Laboratory data

K2TiF6 (at 589 nm) by measurement -> refractive index 1.475
SmOF (at 589 nm, tetragonal, least principal value) by measurement -> refractive index 1.74
SiC (at 589 nm, hexagonal (synthetic moissanite), in the basal plane) by measurement -> refractive index 2.648
Mg7(PO4)2(OH)8 (P21/c, at 589 nm, raadeite, middle principal value) by measurement -> refractive index 1.6069
K4Mn(VO4)3 (at 589 nm, greatest principal value) by measurement -> refractive index 1.988
LiAlSiO4 (at 589 nm, eucryptite, in the basal plane) by measurement -> refractive index 1.572
HfO2 (infrared) by measurement -> refractive index 1.95
ZnS (pigment, average over directions, visible light) by measurement -> refractive index 2.37
SiO2 (amorphous, at 656.3 nm, vitreous silica, Corning 7940 fused silica) by measurement -> refractive index 1.4564
NaAl11O17 (at 589 nm, β-alumina, least principal value) by measurement -> refractive index 1.635
CaNa2P2O7(H2O)4 (Pc, at 589 nm, canaphite, middle principal value) by measurement -> refractive index 1.502
Ni2SiO4 (at 589 nm, greatest principal value) by measurement -> refractive index 2.019
Cs2Th(NO3)6 (at 589 nm, least principal value) by measurement -> refractive index 1.579
BaTiO3 (at 546 nm, ferroelectric perovskite, 4mm, in the basal plane) by measurement -> refractive index 2.44
MgO (at 589 nm, periclase) by measurement -> refractive index 1.73
LiAlPO4F (at 589 nm, amblygonite, middle principal value) by measurement -> refractive index 1.593
AlSb (F-43m, sphalerite, far infrared, below TO phonon (static), 298 K) by measurement -> refractive index 3.35
KPb2(NbO3)5 (at 589 nm, middle principal value) by measurement -> refractive index 2.4486
InSb (film, IR) by measurement -> refractive index 4
Ca4Al2SiO9(H2O)12 (at 589 nm, hexagonal, in the basal plane) by measurement -> refractive index 1.536
Au (film, at 450 nm, vacuum-deposited thin film) by measurement -> refractive index 1.4
SiO2 (at 404.67 nm, quartz, along c, 293 K) by measurement -> refractive index 1.5667
ZnS (at 10600 nm) by measurement -> refractive index 2.192
CeO2 (film, within transparency range) by measurement -> refractive index 2.2
BaBe2Si2O7 (Pna21, at 589 nm, barylite, greatest principal value) by measurement -> refractive index 1.7
Zn5(OH)6(CO3)2 (at 589 nm, hydrozincite, least principal value) by measurement -> refractive index 1.64
AlN (at 4000 nm, in the basal plane, 298 K) by measurement -> refractive index 2.056
Hg2Cl2 (β, tetragonal, in the basal plane) by measurement -> refractive index 1.96
K2Pb(SO4)2 (at 589 nm, palmierite, in the basal plane) by measurement -> refractive index 1.712
TiO2 (P42/mnm, at 633 nm, rutile, along c) by measurement -> refractive index 2.879
Ca(VO)Si4O10(H2O)4 (Pnma, at 589 nm, cavansite, sample from Oregon, least principal value) by measurement -> refractive index 1.542
CaHPO4(H2O)2 (at 589 nm, monoclinic, greatest principal value) by measurement -> refractive index 1.549